Experimental results

compound	size of the valence band offset (experimental) [eV]
ZnSe (approximate, with GaAs, GaAs's edge is higher)	1
ZnO (film, with ZnS, ZnS's edge is higher, 298 K)	1.7
CuGaSe2 (chalcopyrite, with CdS)	0.9
Cu2O (film, annealed at 523 K, with CuO, Cu2O's edge is higher)	0.22
In0.53Ga0.47As (with In0.52Al0.48As, In0.53Ga0.47As's edge is higher)	0.2
GaN (film, wurtzite, GaN grown on InN, c-plane sapphire substrate, with InN, InN's edge is higher)	0.59
GaAs (amorphous, film, sputtered amorphous GaAs (51% As) on n-type crystalline Si, abrupt junction assumed, with Si, 298 K)	0.21
CdTe ((111) face, PbTe on CdTe(111)B, with PbTe)	0.135
GaP (F-43m, zincblende, with AlP, GaP's edge is higher)	0.55
Al0.48In0.52As (with Ga0.47In0.53As)	0.21
SiC (3C, with SiO2, SiC's edge is higher)	2.9
Ga2O3 (β, CuI film by iodination of sputtered Cu, with CuI, 298 K)	0.25
SrTiO3 (film, (001) face, epitaxial SrTiO3 on p-GaAs(001) with Ti prelayer, with GaAs, GaAs's edge is higher, 298 K)	2.5
ZnSe (with Si)	1.25
Ga0.51In0.49P (ordered GaInP, with GaAs, GaAs's edge is higher, 298 K)	0.4
ZnSe (film, (001) face, MBE-grown ZnSe on GaAs, Se-rich interface condition, with GaAs)	0.58
ZrO2 (film, (001) face, cubic, yttria-stabilised ZrO2, 3.0 nm epitaxial on Si(001), no interfacial oxide, with Si, Si's edge is higher)	3.04
InN (with GaN, InN's edge is higher)	0.58
Ge ((001) face, Ge deposited by CVD on (001) Si, probably not pseudomorphic, with Si, Ge's edge is higher)	0.39
InN (wurtzite, with GaN)	1.05
Ge ((100) face, pseudomorphic, strained Si on Ge substrate, with Si, Ge's edge is higher)	0.22
CuI (with (Al0.14Ga0.86)2O3)	0.05
InAs (film, strained InAs grown on AlSb, with AlSb)	0.18
SiO2 (with Ga2O3, Ga2O3's edge is higher)	1.2